formula & method & density [g/cm³] \\
\hline
TlBr (100 K) & experiment & 7.6623 \\
Mn3Al2(SiO4)3 (spessartite, natural gem, from specific gravity) & experiment & 4.16 \\